Task: give the experimental result for CdS (n-type, with Ti).
Answer: Schottky barrier for electrons 0.84 eV

Q: What Schottky barrier for electrons has been measured for Si (amorphous, film, a-Si:H, hydrogenated amorphous silicon (a-Si:H), with Cr)?
A: 0.7 eV.

Task: give the experimental result for CdS ((10-10) face, EF below conduction band at interface, UHV-cleaved surface, with Au).
Answer: Schottky barrier for electrons 0.8 eV

Task: give the experimental result for Si (n-type, with NiSi).
Answer: Schottky barrier for electrons 0.7 eV